Laboratory data

## Bi2Te3 (R-3m, C33)
Experimental results
unit cell: a = 4.37 Å, c = 30.42 Å

## BaTiO3 (P4mm, powder, tetragonal perovskite, 600 nm particles, molten-salt synthesis at 950 C)
Experimental results
unit cell: a = 4 Å, c = 4.02 Å

## FePS (arsenopyrite type, 298 K)
Experimental results
unit cell: a = 5.63 Å

## Li0.11MgZn1.89 (P63/mmc, 14-layer Laves phase)
Experimental results
unit cell: a = 5.21 Å, c = 59.89 Å

## VO2 (tetragonal)
Experimental results
unit cell: a = 4.55 Å

## BCl3NH3 (173 K)
Experimental results
unit cell: a = 5.2 Å, b = 9.82 Å, c = 9.52 Å

## CsMnF3 (P63/mmc, powder, hexagonal BaTiO3 type (CsMnF3 I))
Experimental results
unit cell: a = 6.23 Å, c = 15.13 Å

## CdHg(SCN)4 (tetragonal)
Experimental results
unit cell: a = 11.48 Å